Values from experiment

formula, source, unit cell
ZrSe2 (hexagonal), measured, "a = 3.77 Å, c = 6.14 Å"
"CdPr2Se4 (I-43d, Th3P4 type)", measured, a = 8.92 Å
"YbNi7B3 (I41/amd, 298 K)", measured, a = 7.674 Å
"NpC (Fm-3m, NaCl type)", measured, a = 5.005 Å
"CdGa2Te4 (disordered zincblende, phase formed above 590 K)", measured, a = 6.09 Å
"Pa (Fm-3m, β, fcc, 1775 K)", measured, a = 5.018 Å
"AgTaO3 (R3c, trigonal)", measured, "a = 5.528 Å, c = 13.716 Å"
"TiN (Fm-3m, NaCl type)", measured, a = 4.249 Å
LiW3O9F (orthorhombic bronze), measured, "a = 12.716 Å, b = 15.23 Å, c = 7.288 Å"
"PdF2 (P42/mnm, powder, rutile)", measured, "a = 4.956 Å, c = 3.389 Å"
"FeSO4(H2O) (szomolnokite, natural, minor Zn and Mg)", measured, "a = 7.66 Å, b = 7.53 Å, c = 7.09 Å"
PbSr2CaCu2O7 (orthorhombic), measured, "a = 3.81 Å, b = 3.83 Å, c = 12.1 Å"
"Bi4V2.1O11 (powder, body-centred tetragonal, γ-Bi4V2O11 type, oxygen content 11±δ, crystallised at 593 K, 10 nm crystallites)", measured, "a = 3.934 Å, c = 15.37 Å"
Cs2Al2P2O9 (triclinic), measured, "a = 4.925 Å, b = 7.121 Å, c = 8.066 Å"
LiCl, measured, a = 5.143 Å
"PrIr2Ge2 (P4/nmm, CaBe2Ge2 type)", measured, "a = 4.235 Å, c = 10.057 Å"
Mg3Si2O5(OH)4 (orthochrysotile 2Orcl), measured, a = 5.32 Å
"U (Im-3m, γ)", measured, a = 3.524 Å
AlPO4 (ALPO-11 (AEL)), measured, "a = 8.4 Å, b = 18.5 Å, c = 13.5 Å"
Yb0.33TaO3 (monoclinic perovskite), measured, "a = 3.79 Å, b = 3.8 Å, c = 7.7 Å"
TiO2 (TiO2(B)), measured, "a = 12.179 Å, b = 3.741 Å, c = 6.525 Å"
K6(UO2)B16O24(OH)8(H2O)12, measured, "a = 12.024 Å, b = 26.45 Å, c = 12.543 Å"
S7ISbF6, measured, "a = 11.786 Å, b = 9.187 Å, c = 12.4 Å"
HoFeO3 (orthorhombic), measured, "a = 5.278 Å, b = 5.591 Å, c = 7.602 Å"
PbTiS3 (monoclinic), measured, b = 5.75 Å
"Ca2ZnSi2O7 (P-421m, hardystonite)", measured, "a = 7.828 Å, c = 5.014 Å"
CoF3 (D0_12), measured, "a = 5.07 Å, c = 13.3 Å"
"UO2 (Fm-3m, fluorite)", measured, a = 5.455 Å
"MnO2 (P42/mnm, β, rutile type)", measured, "a = 4.396 Å, c = 2.871 Å"
"HoBa2Cu3O7 (orthorhombic 123 structure, oxygen content 7-δ)", measured, "a = 3.846 Å, b = 3.881 Å, c = 11.64 Å"
Li4BeO3 (triclinic), measured, "a = 5.49 Å, b = 9.53 Å, c = 4.93 Å"
ZrC (fcc), measured, a = 4.692 Å